Experimental results

According to lab measurements, Fe (Im-3m, α, δ, for P, 1123 to 1731 K) has an activation energy of diffusion of 55 kcal/mol.
According to lab measurements, Ni (polycrystal, for Ni, 1173 to 1523 K) has an activation energy of diffusion of 66.8 kcal/mol.
In the laboratory, NaCl (intrinsic region, for Na) shows an activation energy of diffusion of 41.5 kcal/mol.
According to lab measurements, Fe (bcc, for Si) has an activation energy of diffusion of 48 kcal/mol.
In the laboratory, Be (polycrystal, for Se, 1373 to 1483 K) shows an activation energy of diffusion of 68 kcal/mol.
In the laboratory, Mo (for K, 1073 to 1373 K) shows an activation energy of diffusion of 25.04 kcal/mol.
In the laboratory, Nb (for C) shows an activation energy of diffusion of 33.3 kcal/mol.
In the laboratory, Cd (single crystals and polycrystals, for Cd, 473 to 558 K) shows an activation energy of diffusion of 19.7 kcal/mol.
In the laboratory, Ti0.917Fe0.083 (β, for Fe, 1273 to 1573 K) shows an activation energy of diffusion of 51.6 kcal/mol.
According to lab measurements, H2O (ice, self-diffusion of water molecules, for O) has an activation energy of diffusion of 13.5 kcal/mol.
In the laboratory, AuCd (β, approximate value, 50 at.% Cd, for Au) shows an activation energy of diffusion of 28 kcal/mol.
According to lab measurements, Cu (for Fe, 989 to 1329 K) has an activation energy of diffusion of 50.95 kcal/mol.
In the laboratory, Pu0.5Zr0.5 (εβ, intrinsic diffusion in a concentration gradient, for Zr, 973 to 1143 K) shows an activation energy of diffusion of 29 kcal/mol.
In the laboratory, Ti (polycrystal, β, first of two Arrhenius terms, for Fe, 1173 to 1873 K) shows an activation energy of diffusion of 31.6 kcal/mol.
In the laboratory, Nb0.98U0.02 (γ, chemical interdiffusion, for Nb, 1773 to 1923 K) shows an activation energy of diffusion of 148.9 kcal/mol.
In the laboratory, Ni (chemical diffusion, for H, 297 to 1393 K) shows an activation energy of diffusion of 9.61 kcal/mol.
In the laboratory, U0.88Mo0.12 (γ, chemical interdiffusion, for Mo, 1123 to 1323 K) shows an activation energy of diffusion of 52.2 kcal/mol.
In the laboratory, Ni0.524Ga0.476 (polycrystal, for Ga, 1083 to 1384 K) shows an activation energy of diffusion of 36.8 kcal/mol.
According to lab measurements, Zr (polycrystal, β, for C, 1373 to 1873 K) has an activation energy of diffusion of 34.2 kcal/mol.
In the laboratory, Fe (Im-3m, α, δ, ferromagnetic state, for Co, 911 to 1041 K) shows an activation energy of diffusion of 62.2 kcal/mol.
In the laboratory, Fe0.942Ni0.058 (polycrystal, for Ni, 1433 to 1663 K) shows an activation energy of diffusion of 73.5 kcal/mol.
According to lab measurements, Ni (for Fe, 1173 to 1523 K) has an activation energy of diffusion of 61 kcal/mol.
In the laboratory, U (γ, chemical diffusion, dilute solute, for Ce, 1073 to 1273 K) shows an activation energy of diffusion of 66.4 kcal/mol.
In the laboratory, H2O (ice I, 3H tracer, self-diffusion, for H, 240 to 273 K) shows an activation energy of diffusion of 13.5 kcal/mol.